By experiment, one obtains for La2Ti2O7 (powder, Ba-doped) a band gap of 3.26 eV. By experiment, one obtains for Al2O3 (amorphous, film, anodic oxide on Al) a band gap of 7.0 eV. By experiment, one obtains for CuGaSe2 (lowest critical point, electroreflectance, 77 K) a band gap of 1.72 eV. By experiment, one obtains for EuS a band gap of 1.64 eV. By experiment, one obtains for ZnS (P63mc, wurtzite, low temperature, transmission and reflectivity) a band gap of 3.91 eV. By experiment, one obtains for Mn15Si26 (thermal gap from intrinsic region, corrected for MnSi precipitates, Hall coefficient slope, 900 to 1200 K) a band gap of 0.7 eV. Measurements on GaAs (direct; n-type, n = 1-4e17 cm-3, optical absorption, 77 K) yield a band gap of 1.51 eV. By experiment, one obtains for Ga0.27In0.73As0.58P0.42 (F-43m, zinc blende, direct, lattice-matched to InP) a band gap of 0.95 eV. Measurements on GaN (F-43m, zincblende, 298 K) yield a band gap of 3.23 eV. Measurements on SiC (F-43m, 3C, indirect, approximate, 300 K) yield a band gap of 2.3 eV. By experiment, one obtains for SnS2 a band gap of 2.31 eV. Measurements on NaCl (direct) yield a band gap of 8.77 eV. By experiment, one obtains for InP (Zn-doped, p-type) a band gap of 1.35 eV. By experiment, one obtains for KInSn2S6 (trigonal) a band gap of 2.17 eV. By experiment, one obtains for AgI a band gap of 2.78 eV. Measurements on SiC (4H, indirect, 300 K) yield a band gap of 3.3 eV.